Measured properties

When Ir (fcc, 293 K) is measured, the unit cell is a = 3.839 Å.